Reported measurements

Experiment gives GaAs (intrinsic, 300 K) a band gap of 1.47 eV.
Experiment gives NaNbO3 (cubic perovskite) a band gap of 3.29 eV.
Experiment gives Cs2O (n-type layer, approximate) a band gap of 2.0 eV.
Experiment gives TiO2 (P42/mnm, rutile, average of electrical conductivity, photoconductivity and optical absorption results) a band gap of 3.05 eV.
Experiments find that MoSe2 (2H, bulk) has a band gap of 1.09 eV.
Experiment gives ZnO (P63mc, wurtzite, direct, A valence band, 6 K) a band gap of 3.44 eV.
Experiments find that Se (hexagonal, approximate value) has a band gap of 1.8 eV.
Experiments find that ZnCr2Se4 (Fd-3m, spinel, optical measurement) has a band gap of 1.28 eV.
Experiment gives InP (extrapolated to 0 K, Varshni fit, 0 K) a band gap of 1.42 eV.
Experiments find that BiOCl has a band gap of 3.44 eV.
Experiment gives La3SnGa5O14 (P321, langasite family) a band gap of 4.6 eV.
Experiment gives GaN (α) a band gap of 3.42 eV.
Experiment gives PbSe (halite, 298 K) a band gap of 0.28 eV.
Experiments find that Ta2O5 (film, ion-beam sputtered) has a band gap of 3.8 eV.
Experiment gives AlN (300 K) a band gap of 6.2 eV.
Experiment gives Al0.476In0.524As (direct, lattice matched to InP, 298 K) a band gap of 1.49 eV.